Laboratory data

Task: give the experimental result for Zr (hexagonal, 298 K).
Answer: thermal conductivity 22.7 W/(m K)

Q: What thermal conductivity has been measured for AlN (ceramic, 5% Y2O3 sintering aid, sintered 5 GPa 1700 C)?
A: 105.9 W/(m K).